Experimental results

[experimental] GaAs (vacuum-cleaved surface, with Au, 298 K): Schottky barrier for holes = 0.42 eV
[experimental] GaAs (p-type, 1.2 ML Ga interlayer, with Sb): Schottky barrier for holes = 0.47 eV
[experimental] SiC (P63mc, (0001) face, 4H, not annealed, with Au): Schottky barrier for holes = 1.57 eV
[experimental] Al0.48In0.52As (1.7e+16 carriers per cm³, p-type, with Pt): Schottky barrier for holes = 0.734 eV
[experimental] C (Fd-3m, (001) face, diamond, vacuum annealed up to 1200 C, with Al): Schottky barrier for holes = 0.95 eV
[experimental] Si (p-type, with Ag, 300 K): Schottky barrier for holes = 0.54 eV
[experimental] Si (p-type Si, infrared detector diode, with Pd2Si): Schottky barrier for holes = 0.34 eV
[experimental] GaAs (p-type, vacuum-cleaved surface, with Al, 300 K): Schottky barrier for holes = 0.5 eV
[experimental] Si ((111) face, epitaxial type B, 7-fold interface, with NiSi2): Schottky barrier for holes = 0.33 eV
[experimental] InP ((110) face, p-type, chemically etched surface, with Ni, 300 K): Schottky barrier for holes = 0.96 eV
[experimental] Si ((110) face, epitaxial, 8-fold interface, with CoSi2): Schottky barrier for holes = 0.42 eV
[experimental] Si (with PtSi): Schottky barrier for holes = 0.26 eV
[experimental] Si ((001) face, laterally homogeneous, image-force corrected, with PtSi): Schottky barrier for holes = 0.24 eV
[experimental] Si (p-type Si, polycrystalline metal, with ErSi1.7): Schottky barrier for holes = 0.76 eV
[experimental] Si (p-type, with ZrSi2): Schottky barrier for holes = 0.55 eV
[experimental] InP (p-type, with Pd): Schottky barrier for holes = 0.895 eV